Energy gap
- ZnYb2S4: 2.5 eV
- La4FeSb2S10: 1.0 eV